When Au (99.9% pure, 773.15 K) is measured, the resistivity is 6.62 μΩ cm.

When Cu0.796Pd0.204 (polycrystal, 293 K) is measured, the resistivity is 17.01 μΩ cm.

When In0.40Pb0.60 (298 K) is measured, the resistivity is 32.66 μΩ cm.

When In0.99725Bi0.00275 (dilute solid solution of Bi in In, 290 K) is measured, the resistivity is 9.53 μΩ cm.

When Pt (bulk) is measured, the resistivity is 10.8 μΩ cm.

When Nb0.94Ta0.06 (annealed, 293 K) is measured, the resistivity is 18 μΩ cm.

Researchers measured Ta (1773 K) and found that its resistivity is 72 μΩ cm.

Researchers measured Cu (oxygen-free high-conductivity grade, 293 K) and found that its resistivity is 1.75 μΩ cm.